Measured properties

Pr2Fe4Co10BH3.7 (magnetization at 20 kOe, 77 K) | measured | saturation moment per atom 1.24 μB
Y3Ni13B2 (in 5 T, weak ferromagnetism, 5 K) | measured | saturation moment per atom 0.0139 μB
HgCr2Se4 (Fd-3m, spinel) | measured | saturation moment per atom 0.806 μB
Mg1.1Fe1.8Ti0.1O4 (Fd-3m, polycrystal, spinel, quenched from 1200 C) | measured | saturation moment per atom 0.3 μB